[lab-measured] ZrSi0.66As0.34Te (tetragonal, calculated from X-ray cell): density = 6.484 g/cm³